Laboratory data

In the laboratory, HoCo2Si2 shows a Néel temperature of 11 K.